Measured properties

In the laboratory, NaBr (Fm-3m, NaCl structure, adiabatic, 4.2 K) shows an elastic constant C11 of 48 GPa.
According to lab measurements, Rh has an elastic constant C11 of 413 GPa.
In the laboratory, Gd2(MoO4)3 shows an elastic constant C11 of 55 GPa.
In the laboratory, SrSO4 (celestite, 298 K) shows an elastic constant C11 of 104.4 GPa.
In the laboratory, Pd (Fm-3m, fcc, adiabatic, 300 K) shows an elastic constant C11 of 227.1 GPa.
In the laboratory, SrCl2 (Fm-3m, fluorite, 300 K) shows an elastic constant C11 of 68 GPa.
According to lab measurements, KAl0.865Cr0.135(SO4)2(H2O)12 (298 K) has an elastic constant C11 of 25.2 GPa.
In the laboratory, ZnSe (cubic, 293 K) shows an elastic constant C11 of 81 GPa.